Measured properties

| compound | Curie temperature [°C], experimental |
|---|---|
| Fe (α, approximate, α-Fe phase in melt-spun Nd-Fe-B ribbon) | 770 |